By experiment, one obtains for Si3N4 (ceramic, typical average value) a Young's modulus of 280 GPa.